Experimental results

Cd | measured | elastic constant C44 19 GPa
Pb (Fm-3m, fcc, 501 K) | measured | elastic constant C44 11.87 GPa
GaAs (cubic, 298 K) | measured | elastic constant C44 59.44 GPa
Al2O3 (sapphire) | measured | elastic constant C44 147 GPa
RbI (adiabatic, 298 K) | measured | elastic constant C44 2.9 GPa
Ge (73 K) | measured | elastic constant C44 68.4 GPa
RbCl (Fm-3m, NaCl type, 4.2 K) | measured | elastic constant C44 4.93 GPa
Ni (fcc) | measured | elastic constant C44 124.7 GPa
Cu0.81Zn0.19 (Fm-3m, A1, adiabatic, 298 K) | measured | elastic constant C44 73.7 GPa
CsAl(SO4)2(H2O)12 (alum) | measured | elastic constant C44 8.39 GPa
BaTiO3 (perovskite, ferroelectric, constant electric field, 298 K) | measured | elastic constant C44 56.2 GPa
W (adiabatic, 300 K) | measured | elastic constant C44 160.7 GPa
NaI (Fm-3m, rocksalt) | measured | elastic constant C44 7.34 GPa
TmTe (300 K) | measured | elastic constant C44 18.6 GPa
Dy | measured | elastic constant C44 24.3 GPa
NbSe2 | measured | elastic constant C44 19 GPa